Measured properties

LaPbBiOS3 (polycrystal, tetragonal, calculated from X-ray cell) by measurement -> density 6.7 g/cm³
Mg3(AsO4)2(H2O)8 (hörnesite, monoclinic) by measurement -> density 2.6 g/cm³
K4Ru(CN)6(H2O)3 (C2/c) by measurement -> density 2.1 g/cm³
Mg2SiO4 (Pnma, olivine) by measurement -> density 3.2 g/cm³
Lu (hexagonal) by measurement -> density 9.8 g/cm³
CaHAsO4(H2O)2 (pharmacolite) by measurement -> density 2.6 g/cm³
PbSO4 by measurement -> density 6.3 g/cm³
CoCO3 (rhombohedral, 298 K) by measurement -> density 4.2 g/cm³